Reported measurements

composition & method & density [g/cm³] \\
\hline
BaMoO4 (I41/a, scheelite) & experiment & 5 \\
Hg3(CO3)(OH)(H2O)2 (P21/c, clearcreekite) & experiment & 7 \\
(SiO2)3H2O (silhydrite) & experiment & 2.1 \\
CaMoO4 (tetragonal, 298 K) & experiment & 4.3 \\
Mn2SiO4 (Pnma, olivine, 298 K) & experiment & 4.2 \\
Po (α (cubic)) & experiment & 9.3 \\
Ca(Ca0.5W0.5)O3 (perovskite, from unit-cell volume) & experiment & 5.2 \\
Pr2PdGe6 (C2/m, La2AlGe6 type, X-ray density) & experiment & 7.3 \\